formula	refractive index (experimental)
K2SnCl6 (at 656.3 nm)	1.6517